Reported measurements

compound	thermal conductivity (measured) [W/(m K)]
AlN (ceramic, commercial substrate, likely contains sintering aids, 298 K)	180
Ba8Ga15.65Cu0.125Sn30.25 (I-43m, clathrate-VIII, n-type, 298 K)	0.7
Pt0.949Ir0.051 (composition converted from wt%)	42
Zr (1800 K)	31.5
Ga2Te3 (α, 300 K)	0.47
Ti (800 K)	19.7
(Hf0.2Zr0.2Ce0.2Y0.2Yb0.2)O2	2.23
VB2 (hexagonal)	57.1
Si (1200 K)	26
ThO2 (300 K)	14.9
TiO2 (ceramic, 2% porosity, 500 K)	5.88
SiC (ceramic)	340